Measured properties

Er2Ru3Si5 (U2Co3Si5 type) by measurement -> unit cell a = 9.542 Å, b = 12.08 Å, c = 5.55 Å
EuBr3 (PuBr3 type) by measurement -> unit cell c = 9.128 Å
NdLuO3 (orthorhombic) by measurement -> unit cell a = 5.737 Å, b = 5.974 Å, c = 8.311 Å
Ti (Im-3m, β, bcc, above 882 C) by measurement -> unit cell a = 3.307 Å
CuCl (F-43m, zincblende) by measurement -> unit cell a = 5.417 Å
InN (P63mc, wurtzite) by measurement -> unit cell a = 3.54 Å, c = 5.7 Å
AlAsO4(H2O)2 (mansfieldite, Pcab setting) by measurement -> unit cell a = 10.1 Å, b = 9.8 Å, c = 8.79 Å
CsFeF4 (P4/nmm, β, tetragonal, 298 K) by measurement -> unit cell a = 7.794 Å, c = 6.553 Å
Ca10(PO4)6(OH)2 (apatite) by measurement -> unit cell a = 9.423 Å, c = 6.875 Å
PdSbTe (cobaltite type) by measurement -> unit cell a = 6.533 Å
NbMnGe (P-62m, hexagonal) by measurement -> unit cell a = 6.54 Å, c = 3.631 Å
Bi2Sr2CaCu2O8 (Bi2212) by measurement -> unit cell c = 30.66 Å
Nb0.83Ge0.17 (Pm-3n, A15, annealed at 1350 C) by measurement -> unit cell a = 5.179 Å
PbBi4S7 (monoclinic) by measurement -> unit cell a = 13.247 Å, b = 12.042 Å, c = 4.03 Å
NdTa3O9 (P4mm) by measurement -> unit cell a = 7.822 Å, c = 3.883 Å
UB4 (P4/mbm, D1e) by measurement -> unit cell a = 7.08 Å, c = 3.98 Å